Experimental results

Measurements on KCl (Fm-3m, NaCl structure, 373 to 523 K) yield an activation energy of ionic conduction of 0.77 eV. By experiment, one obtains for NaCl (low-temperature region) an activation energy of ionic conduction of 0.91065 eV. Measurements on SiO2 (amorphous, ions diffused into fused silica, for Li) yield an activation energy of ionic conduction of 0.89 eV. By experiment, one obtains for LiFeSO4F (tavorite type, for Li) an activation energy of ionic conduction of 0.99 eV. By experiment, one obtains for Ag4RbI5 (for Ag) an activation energy of ionic conduction of 0.1 eV. Measurements on PbCl2 (from exp(-E/kT) fit of conductivity, for Cl) yield an activation energy of ionic conduction of 0.3602 eV. By experiment, one obtains for CuCrSe2 (superionic phase above 463 K, disordered Cu sublattice, for Cu) an activation energy of ionic conduction of 0.24 eV. By experiment, one obtains for (CeO2)0.85(CaO)0.15 (for O) an activation energy of ionic conduction of 0.75 eV. Measurements on Ce0.8Sm0.2O2 (ceramic, total conductivity, oxygen-deficient O2-delta, sol-gel auto-combustion, sintered at 1300 C, for O) yield an activation energy of ionic conduction of 0.6 eV. By experiment, one obtains for Ba1.03Ce0.5Zr0.4Y0.1O3 (ceramic, grain interior, ZnO sintering aid added, oxygen-deficient, for H, 473 to 873 K) an activation energy of ionic conduction of 0.52 eV. Measurements on Ce0.8Sm0.2O1.9 (Fm-3m, ceramic, fluorite, bulk conductivity, low-temperature regime with vacancy ordering, for O, 473 to 823 K) yield an activation energy of ionic conduction of 0.88 eV. By experiment, one obtains for La1.90Ca0.10Ce1.5Zr0.5O7 (protonic, wet air (pH2O 0.025 bar), at or below 500 C, oxygen content nominal, for H) an activation energy of ionic conduction of 0.98 eV. By experiment, one obtains for (Li2S)78(GeS2)22 (amorphous, film, film by pulsed laser deposition, for Li) an activation energy of ionic conduction of 0.44 eV. By experiment, one obtains for (ZrO2)0.92(Y2O3)0.08 (for O) an activation energy of ionic conduction of 0.84 eV. By experiment, one obtains for Li2Si2O5 (polycrystal, effective activation energy, for Li) an activation energy of ionic conduction of 1.34 eV. By experiment, one obtains for PbI2 (extrinsic, low-temperature term, from impurity or cracks) an activation energy of ionic conduction of 0.4059 eV.